Measured properties

[measured] TbB12 (polycrystal, Curie-Weiss fit, 90 to 1200 K, for Tb): effective paramagnetic moment = 9.6 μB
[measured] ErBa2Cu3O7 (oxygen deficiency delta unspecified; Curie-Weiss fit, for Er): effective paramagnetic moment = 10 μB